Values from experiment

As measured, PbI2 (approximate value) is found to have a melting point of 402 °C.
As measured, ThP (approximate) is found to have a melting point of 3000 °C.
As measured, PF3 is found to have a melting point of -151.5 °C.
Cu2Se was studied experimentally, and its melting point equals 1148 °C.